Laboratory data

Researchers measured K2S2O8 (298 K) and found that its formation enthalpy is -458.3 kcal/mol.

When NaCNO is measured, the formation enthalpy is -101.7 kcal/mol.

Researchers measured MgO and found that its formation enthalpy is -146 kcal/mol.

Researchers measured Cr3C2 (298 K) and found that its formation enthalpy is -21.008 kcal/mol.

When NbOCl3 (298 K) is measured, the formation enthalpy is -210.5 kcal/mol.

When BeS (298 K) is measured, the formation enthalpy is -56.1 kcal/mol.

When Fe2N is measured, the formation enthalpy is -3 kcal/mol.

When Al2O3 (γ, 298 K) is measured, the formation enthalpy is -395 kcal/mol.

When U3O7 (β, 298 K) is measured, the formation enthalpy is -821.1 kcal/mol.

When CaSO4(H2O)2 (selenite, 298 K) is measured, the formation enthalpy is -483.42 kcal/mol.

Researchers measured NiSO4(H2O)7 (morenosite) and found that its formation enthalpy is -711.3 kcal/mol.

When CsNO2 (298 K) is measured, the formation enthalpy is -85 kcal/mol.

When Hg2Br2 (298 K) is measured, the formation enthalpy is -48.7 kcal/mol.

Researchers measured ZnS (P63mc, wurtzite, 298 K) and found that its formation enthalpy is -46 kcal/mol.

When (NH4)2SiF6 (hexagonal, 298 K) is measured, the formation enthalpy is -640.94 kcal/mol.

Researchers measured LiI (Fm-3m, NaCl type, 298 K) and found that its formation enthalpy is -64.6 kcal/mol.

When MgCO3 (298 K) is measured, the formation enthalpy is -266 kcal/mol.

When MoC (298 K) is measured, the formation enthalpy is -2 kcal/mol.

When NaH (298 K) is measured, the formation enthalpy is -12.8 kcal/mol.

Researchers measured CaSO4 (insoluble form, 298 K) and found that its formation enthalpy is -338.73 kcal/mol.

Researchers measured ReO2 (298 K) and found that its formation enthalpy is -101.3 kcal/mol.

When SiP is measured, the formation enthalpy is -17 kcal/mol.

When LiH (Fm-3m, rock-salt) is measured, the formation enthalpy is -21.6 kcal/mol.

When (NH4)2S2O5 is measured, the formation enthalpy is -302.1 kcal/mol.